formula & method & superconducting temperature [K] \\
\hline
Au2Bi & experiment & 1.74 \\
YBa2Cu3O7 (film, (100)-oriented film, zero resistance) & experiment & 89.7 \\